[measured] UMn2Si2 (I4/mmm, ThCr2Si2 type, ordering of Mn moments): Curie temperature = 377 K
[measured] TbAl1.6Ni0.4: Curie temperature = 59 K
[measured] GdGa: Curie temperature = 183 K
[measured] Fe3PtN (fcc): Curie temperature = 640 K
[measured] Cu0.24Ni0.76: Curie temperature = 346 K
[measured] MnNi3 (atomically disordered): Curie temperature = 132 K
[measured] MnAs (P63/mmc, NiAs type (B8_1), first-order transition, on cooling): Curie temperature = 307 K
[measured] La0.5Pr0.5(Fe0.88Si0.12)13 (Fm-3c, polycrystal, NaZn13 type, first-order transition): Curie temperature = 186 K